Laboratory data

formula & method & shear modulus [GPa] \\
\hline
Ni (hard temper, typical value, 293 K) & experiment & 84 \\
Ti (293 K) & experiment & 42 \\
Al2O3 (R-3c, ceramic, alpha, cold-pressed, zero porosity, 298 K) & experiment & 165 \\
Co2SiO4 (Pnma, olivine, Hill average of single-crystal constants, 298 K) & experiment & 62 \\
ZnS (α) & experiment & 33 \\
GaP (F-43m, zincblende, on (111) plane, derived from elastic constants, along in (111) plane) & experiment & 50 \\
Pb (polycrystal) & experiment & 7.1 \\
Pt0.552Rh0.448 (30 wt% Rh, 298 K) & experiment & 105 \\
Al (99.996% purity) & experiment & 27 \\
CaF2 (polycrystal, Hill average computed from single-crystal elastic constants, 195 K) & experiment & 44 \\
Fe (polycrystal, Voigt-Reuss-Hill average of single-crystal data, 300 K) & experiment & 83 \\
Sn (polycrystal, rolled) & experiment & 21 \\
Mg2SiO4 (300 K) & experiment & 82 \\
SiO2 (P3121, α-quartz) & experiment & 40 \\
Si3N4 (ceramic, β, sintered with 2 wt% Al2O3 and 6 wt% Y2O3, over 99.5% dense) & experiment & 120 \\
Fe2O3 (hematite, isotropic aggregate value, 298 K) & experiment & 91 \\
Si (Fd-3m, diamond, equals (C11-C12)/2) & experiment & 51 \\
Fe & experiment & 87 \\
Ca (Fm-3m, α (Cu type, fcc), 348 K) & experiment & 7.8 \\
Al2O3 (300 K) & experiment & 155 \\
SiC (β, cubic) & experiment & 168 \\
Zr (P63/mmc, hcp) & experiment & 34 \\
Ti4AlN3 (polycrystal, under 1 vol% TiN) & experiment & 127 \\
Ge & experiment & 56 \\